When GaSb (F-43m, zinc blende, intrinsic or lightly doped, 300 K) is measured, the hole mobility is 850 cm²/(V s).

Researchers measured RhSb3 (Im-3, 1e+19 carriers per cm³, skutterudite, p-type, 298 K) and found that its hole mobility is 1000 cm²/(V s).

Researchers measured C (Fd-3m, diamond, p-type, Hall, 298 K) and found that its hole mobility is 1600 cm²/(V s).

Researchers measured Te (298 K) and found that its hole mobility is 560 cm²/(V s).

Researchers measured In0.5Al0.5Sb (p-type, 298 K) and found that its hole mobility is 80 cm²/(V s).

Researchers measured PbTe (77.4 K) and found that its hole mobility is 17000 cm²/(V s).

Researchers measured Sb2Te3 (along c, 300 K) and found that its hole mobility is 31 cm²/(V s).

Researchers measured C (monolayer, graphene, quasi-free-standing on hydrogen-intercalated SiC(0001), p-type, 5e12 cm-2 sheet density, in the basal plane, 298 K) and found that its hole mobility is 3100 cm²/(V s).

Researchers measured GaAs (1e+19 carriers per cm³, p-type, Zn-doped, Hall, 298 K) and found that its hole mobility is 84 cm²/(V s).

Researchers measured C (film, graphene, p-type, MBE from graphite filament on Si-face 4H-SiC, sheet density 2e12 cm-2, in the basal plane, Hall, 298 K) and found that its hole mobility is 265 cm²/(V s).

Researchers measured PbTe (halite, 298 K) and found that its hole mobility is 750 cm²/(V s).

When Cu2FeSnS4 (film, 4.8e+21 carriers per cm³, p-type, polycrystalline, spray pyrolysis, post-sulfurized, Hall) is measured, the hole mobility is 0.78 cm²/(V s).